KTaO3 (perovskite)
Band gap: 3.57 eV

K2Au2SnS4
Band gap: 2.78 eV